Reported measurements

ZnS (at 400 nm, β) by measurement -> refractive index 2.5
YAlO3 (Nd-doped, along a) by measurement -> refractive index 1.9
ZnO (at 1000 nm, hexagonal, along c) by measurement -> refractive index 2
CaSO4 (anhydrite, vibration parallel to x-axis, middle principal value) by measurement -> refractive index 1.6
K5Nd(MoO4)4 (R-3m, approximate, in the basal plane, 300 K) by measurement -> refractive index 1.8
MgF2 (polycrystal, at 1000 nm, Irtran 1) by measurement -> refractive index 1.4
Ba2NaNb5O15 (tungsten bronze type, ordinary index n0) by measurement -> refractive index 2.4
Si (0.5-4 THz, high-resistivity float-zone) by measurement -> refractive index 3.4